[measured] Mg0.845Fe0.152SiO3 (orthorhombic pyroxene, 298 K): elastic constant C11 = 230 GPa
[measured] Ti0.27V0.73 (bcc): elastic constant C11 = 192 GPa
[measured] Li2B4O7 (tetragonal): elastic constant C11 = 131 GPa
[measured] KBr (adiabatic, 298 K): elastic constant C11 = 35 GPa
[measured] CdS: elastic constant C11 = 79 GPa
[measured] CdS (hexagonal, 298 K): elastic constant C11 = 87 GPa
[measured] Au (300 K): elastic constant C11 = 192 GPa
[measured] W (adiabatic, 300 K): elastic constant C11 = 523 GPa
[measured] Si0.65Ge0.35 (film, 1170 and 2400 Å films on Si(100), fitted, 298 K): elastic constant C11 = 150 GPa
[measured] RbCl (295 K): elastic constant C11 = 36 GPa
[measured] SnTe (Fm-3m, NaCl structure, 298 K): elastic constant C11 = 109 GPa
[measured] Ag (cubic, 298 K): elastic constant C11 = 124 GPa
[measured] Fe0.95O (298 K): elastic constant C11 = 217 GPa
[measured] YLiF4: elastic constant C11 = 121 GPa
[measured] Bi (295 K): elastic constant C11 = 64 GPa
[measured] RbBr (220 K): elastic constant C11 = 34 GPa